## Al2SiO5 (sillimanite)
Experimental results
unit cell: a = 7.486 Å, c = 5.775 Å

## CuFe2O4 (Fd-3m, cubic spinel, quenched)
Experimental results
unit cell: a = 8.389 Å

## W2C (α)
Experimental results
unit cell: a = 3 Å

## La (Fm-3m, β, fcc, phase stable 310-868 C)
Experimental results
unit cell: a = 5.303 Å

## As4S5 (uzonite)
Experimental results
unit cell: a = 7.98 Å, b = 8.1 Å, c = 7.09 Å

## Li1.06Ni0.5Co0.2Mn0.3O2 (R-3m, powder)
Experimental results
unit cell: a = 2.872 Å, c = 14.239 Å

## Co2ScGa (298 K)
Experimental results
unit cell: a = 6.17 Å

## Li0.67TaS2 (powder, α (2s-derived), alkali content x approximately 2/3)
Experimental results
unit cell: a = 3.35 Å